Experimental results

Researchers measured NaBi(MoO4)2 (scheelite type, along [001]) and found that its longitudinal speed of sound is 3.9 km/s.

When Be is measured, the longitudinal speed of sound is 12 km/s.

Researchers measured Al0.42Cr1.58O3 (R-3c, polycrystal, α-corundum structure) and found that its longitudinal speed of sound is 8.8 km/s.

When HIO3 (α) is measured, the longitudinal speed of sound is 2.4 km/s.

Researchers measured SmCrO3 (along c, 298 K) and found that its longitudinal speed of sound is 7 km/s.

Researchers measured V (Im-3m, polycrystal, bcc, powder-sintered, textured) and found that its longitudinal speed of sound is 6 km/s.

When KNiF3 (Pm-3m, cubic perovskite, isotropic Hill average of measured single-crystal elastic constants, 298 K) is measured, the longitudinal speed of sound is 6 km/s.

Researchers measured CaF2 (along [110], 293 K) and found that its longitudinal speed of sound is 6.7 km/s.

When GaSb (F-43m, zincblende, along [111]) is measured, the longitudinal speed of sound is 4.5 km/s.

When H2O (ice, 257 K) is measured, the longitudinal speed of sound is 3.8 km/s.

When Hg2Cl2 (tetragonal, isotropic Hill average from single-crystal constants, 298 K) is measured, the longitudinal speed of sound is 2 km/s.

Researchers measured CaCO3 (R-3c, calcite, along c) and found that its longitudinal speed of sound is 5.5 km/s.